Experimental results

Q: What refractive index has been measured for Ca3Fe2(SiO4)3 (andradite garnet (demantoid), approximate, natural gem variety)?
A: 1.89.

Q: What refractive index has been measured for Ca2B6O11(H2O)5 (P21/c, at 589 nm, colemanite, middle principal value)?
A: 1.592.

Task: give the experimental result for GaAs (at 10000 nm).
Answer: refractive index 3.2952

Q: What refractive index has been measured for Nd0.05Y0.95Al3(BO3)4 (at 633 nm, in the basal plane)?
A: 1.78.

Q: What refractive index has been measured for Na3AlF6 (film, at 550 nm, indicative, varies with preparation)?
A: 1.35.

Q: What refractive index has been measured for TiO2 (I41/amd, film, at 632 nm, anatase, N-doped, CVD film at atmospheric pressure)?
A: 1.96.

Task: give the experimental result for Pb3Zn3TeO6(PO4)2 (Cmmm, at 589 nm, kuksite, greatest principal value).
Answer: refractive index 1.981

Task: give the experimental result for NaBePO4 (beryllonite, mean of principal indices).
Answer: refractive index 1.56

Q: What refractive index has been measured for BaTiO3 (film)?
A: 2.5.

Task: give the experimental result for K2Ce(NO3)5(H2O)2 (at 365 nm, middle principal value).
Answer: refractive index 1.5912

Q: What refractive index has been measured for Mg3Si4O10(OH)2 (at 589 nm, talc, middle principal value)?
A: 1.584.

Q: What refractive index has been measured for CaMn4Si5O14(OH)2(H2O) (at 589 nm, santaclaraite, single value given for triclinic crystal)?
A: 1.696.

Q: What refractive index has been measured for NaAlSi3O8 (at 589 nm, least principal value)?
A: 1.5274.

Q: What refractive index has been measured for KAlSi3O8 (at 670 nm, sanidine, middle principal value)?
A: 1.522.

Q: What refractive index has been measured for Ca2Mg5Si8O22(OH)2 (at 589 nm, tremolite, natural mineral, middle principal value)?
A: 1.6144.

Task: give the experimental result for Mo (at 124 nm).
Answer: refractive index 0.77

Task: give the experimental result for K2Pt(NO2)2Br2(H2O) (at 589 nm, middle principal value, 298 K).
Answer: refractive index 1.6684

Task: give the experimental result for SrCO3 (Pnma, at 589 nm, strontianite, aragonite type, greatest principal value).
Answer: refractive index 1.6685

Task: give the experimental result for NaKMn(Si2O5)2 (at 589 nm, least principal value).
Answer: refractive index 1.54

Task: give the experimental result for K2PtCl6 (Fm-3m, at 589 nm).
Answer: refractive index 1.825

Task: give the experimental result for Si (at 4000 nm).
Answer: refractive index 3.42

Task: give the experimental result for CaAl2Si2O8 (at 589 nm, anorthite, mean over optical directions).
Answer: refractive index 1.582

Task: give the experimental result for Se (at 1060 nm, trigonal, along c, 296 K).
Answer: refractive index 3.608

Q: What refractive index has been measured for MgF2 (at 10000 nm, tetragonal, along c)?
A: 1.21.